Values from experiment

Th was studied experimentally, and its stacking-fault energy equals 0.115 J/m². As measured, Ni75Al24Ta1 (Pm-3m, L12, complex stacking fault (CSF) on {111}, from superdislocation dissociation) is found to have a stacking-fault energy of 0.352 J/m². Al0.99Si0.01 (intrinsic fault, 423 K) was studied experimentally, and its stacking-fault energy equals 0.145 J/m². MoSi2 ((110) face, superlattice intrinsic stacking fault, approximate, using calculated shear modulus 208 GPa) was studied experimentally, and its stacking-fault energy equals 0.255 J/m². As measured, Au (intrinsic fault, indirect from stress-strain curve) is found to have a stacking-fault energy of 0.033 J/m². Si (Fd-3m, diamond cubic, intrinsic fault) was studied experimentally, and its stacking-fault energy equals 0.069 J/m². Cu0.913Sn0.087 (intrinsic fault, 298 K) was studied experimentally, and its stacking-fault energy equals 0.011 J/m². Cu (fcc) was studied experimentally, and its stacking-fault energy equals 0.04 J/m².